composition	activation energy of diffusion (measured) [eV]
Fe (Im-3m, ferrite (α), for Si)	2.5802
Cu (for Cu, 913 to 1333 K)	2.05
Ge (component via doubly negative vacancies, from fitted implanted profiles, for As, 723 to 823 K)	2.9
TiSi2 (film, lattice diffusion, for P)	2
Si (for Tl, 1378 to 1633 K)	3.9
Si (vacuum diffusion, for B, 1373 to 1523 K)	3.7
Si (intrinsic Si, singly negative vacancy component, for As)	4.05
Si (interstitial oxygen; from diffusion, internal friction and stress relaxation, for O)	2.561
InSb (bulk section of profile, for Au, 413 to 783 K)	0.32
Sn (β, for Sn, in the basal plane)	1.0884
Fe (bcc, for C)	0.90631
CdTe (effective, at Cd pressure P(Cd, c.s.), for Sn, 1020 to 1190 K)	2.2
CdTe (saturated Te pressure, for In, 773 to 1123 K)	1.15
Si (for S, 1273 to 1503 K)	2.1
Na (bcc, for Na)	0.435
Ge (substitutional diffusion, for Cu, 873 to 973 K)	0.99